{"formula": "C (film, graphene, few-layer CVD film transferred to glass, untreated surface)", "source": "measured", "work function [eV]": 4.2}
{"formula": "W ((001) face, bcc)", "source": "measured", "work function [eV]": 4.6}
{"formula": "U (orthorhombic, 300 to 938 K)", "source": "measured", "work function [eV]": 3.5}
{"formula": "Nb0.99Hf0.01 (arc-melted, annealed at 2000 C)", "source": "measured", "work function [eV]": 3.7}
{"formula": "Ir (value at 0 K)", "source": "measured", "work function [eV]": 5.4}
{"formula": "MgO (effective thermionic work function at T, 1400 K)", "source": "measured", "work function [eV]": 3.1}
{"formula": "Pb ((100) face)", "source": "measured", "work function [eV]": 4}
{"formula": "Ni (approximate)", "source": "measured", "work function [eV]": 4.9}
{"formula": "Cu (mean of literature values)", "source": "measured", "work function [eV]": 4.5}
{"formula": "Pt (Richardson plot)", "source": "measured", "work function [eV]": 5.3}
{"formula": "Ag (clean surface)", "source": "measured", "work function [eV]": 4.1}
{"formula": "Si", "source": "measured", "work function [eV]": 4.9}
{"formula": "Pt (fcc)", "source": "measured", "work function [eV]": 5.3}
{"formula": "Pt (foil)", "source": "measured", "work function [eV]": 5.5}
{"formula": "C (approximate)", "source": "measured", "work function [eV]": 4.4}
{"formula": "ThO2 (effective work function, 1900 K)", "source": "measured", "work function [eV]": 3.1}